{"formula": "Bi2Te3 (R-3m, tetradymite type, indirect)", "source": "lab-measured", "band gap [eV]": 0.1}
{"formula": "Ca5Al2Sb6", "source": "lab-measured", "band gap [eV]": 0.5}